Laboratory data

compound & method & electron mobility [cm²/(V s)] \\
\hline
CdTe (F-43m, zincblende, 300 K) & experiment & 1000 \\
Ge (77 K) & experiment & 36500 \\
Ge (Fd-3m, diamond, high-purity, 300 K) & experiment & 3900 \\
ZnO (film, heavily Ga,In-codoped (3 wt% Ga2O3, 0.25 wt% In2O3 source), 198.0 nm thick, on glass, Hall, 298 K) & experiment & 26.5 \\